Values from experiment

Experiments find that Ni0.779Fe0.149Cu0.047Mo0.025 (polycrystal, annealed) has a Young's modulus of 185 GPa.
Experiments find that Si3N4 (ceramic, hot-pressed, 1 wt% magnesia additive) has a Young's modulus of 310 GPa.
Experiment gives Cu (along [100]) a Young's modulus of 66.71 GPa.
Experiment gives Fe (polycrystal, commercially pure iron, 1083 K) a Young's modulus of 117.28 GPa.